Experimental results

(NiO)0.300(ZnO)0.198(Fe2O3)0.502 (ceramic, hot-pressed, porosity below 0.1%) was studied experimentally, and its density equals 5.3 g/cm³.
As measured, CuO (tenorite) is found to have a density of 6.5 g/cm³.
CaMg0.52Fe0.46Mn0.02(CO3)2 (R-3, dolomite, natural sample, specific gravity) was studied experimentally, and its density equals 3.01 g/cm³.
Li2HgSnSe4 (calculated from X-ray cell) was studied experimentally, and its density equals 5.219 g/cm³.
As measured, Fe0.92O (Fm-3m, rock salt, 298 K) is found to have a density of 5.681 g/cm³.
As measured, (Na2O)6(P2O5)(V2O5)5(MoO3)13(H2O)43 (printed as specific gravity) is found to have a density of 2.0413 g/cm³.
Al2Se3 (Cc, monoclinic) was studied experimentally, and its density equals 3.91 g/cm³.
As measured, GaAs (1423 K) is found to have a density of 5.2 g/cm³.